Values from experiment

- La3Co0.5SnS7 (hexagonal): unit cell (measured) a = 10.273 Å, c = 5.998 Å
- ZrOs2 (P63/mmc, MgZn2 type (C14)): unit cell (measured) a = 5.189 Å, c = 8.526 Å
- Nd4GeO8: unit cell (measured) a = 7.475 Å, b = 5.757 Å, c = 17.927 Å
- YTe (Fm-3m, NaCl type): unit cell (measured) a = 6.095 Å